Measured properties

## CaMg(CO3)2 (dolomite, at 75 cm wavelength, in the basal plane)
Measured results
static permittivity: 7.8

## Ta2O5 (film, thin film, approximate)
Measured results
static permittivity: 25

## KNbO3 (along c)
Measured results
static permittivity: 30

## N2O4 (solid, at 375 MHz, 233 K)
Measured results
static permittivity: 2.6